When ZrSiO4 (I41/amd, zircon, along c) is measured, the static permittivity is 12.85.